{"formula": "NaF (Fm-3m, 250 K)", "source": "measured", "thermal conductivity [W/(m K)]": 22}
{"formula": "TiNbAlC (lattice part, Wiedemann-Franz electronic part subtracted, 298 K)", "source": "measured", "thermal conductivity [W/(m K)]": 7.2}
{"formula": "Si3N4 (1273 K)", "source": "measured", "thermal conductivity [W/(m K)]": 18.8}
{"formula": "Yb (fcc, 298 K)", "source": "measured", "thermal conductivity [W/(m K)]": 38}
{"formula": "Co (polycrystal, powder-rolled high-purity strip, 343 K)", "source": "measured", "thermal conductivity [W/(m K)]": 115.9}
{"formula": "MgAl2O4 (ceramic, spinel, sintered, 3-10% porosity, 373 K)", "source": "measured", "thermal conductivity [W/(m K)]": 13.8}
{"formula": "Ca0.425La1.15S2.15 (ceramic)", "source": "measured", "thermal conductivity [W/(m K)]": 1.7}
{"formula": "Fe (99.99%, annealed, 100 K)", "source": "measured", "thermal conductivity [W/(m K)]": 140}
{"formula": "Cu (973 K)", "source": "measured", "thermal conductivity [W/(m K)]": 354}
{"formula": "UO2 (ceramic, sintered, 3-10% porosity, 373 K)", "source": "measured", "thermal conductivity [W/(m K)]": 8.37}
{"formula": "B4C (ceramic, typical value, 298 K)", "source": "measured", "thermal conductivity [W/(m K)]": 32.9}
{"formula": "SiC (polycrystal, CVD)", "source": "measured", "thermal conductivity [W/(m K)]": 300}
{"formula": "CaB6 (cubic)", "source": "measured", "thermal conductivity [W/(m K)]": 70}
{"formula": "InP (n-type, 2e16 cm-3 at 77 K, 150 K)", "source": "measured", "thermal conductivity [W/(m K)]": 190}
{"formula": "Cu (>99.9% purity, annealed, 273 to 373 K)", "source": "measured", "thermal conductivity [W/(m K)]": 390}
{"formula": "Hg (solid, along c, 196 K)", "source": "measured", "thermal conductivity [W/(m K)]": 33.9}